Researchers measured Co75P25 (amorphous, electrodeposited) and found that its magnetic order is ferromagnetic.

Researchers measured Fe2.25Ni0.75P and found that its magnetic order is ferromagnetic.

Researchers measured Cu4(OH)6Cl2 and found that its magnetic order is ferrimagnetic.

When MgFe2O4 (Fd-3m, spinel) is measured, the magnetic order is ferrimagnetic.